Laboratory data

| composition | core-level binding energy [eV], experimental |
|---|---|
| Bi (4f7/2, Bi0 component of fitted peak, for Bi) | 157.1 |
| LiNi0.79Co0.1Mn0.1Cr0.01O2 (2p3/2, fitted Mn3+ component, C 1s = 284.6 eV, for Mn) | 641.4 |
| Au (5p3/2, for Au) | 57 |
| SnO (3d5/2, for Sn) | 486.7 |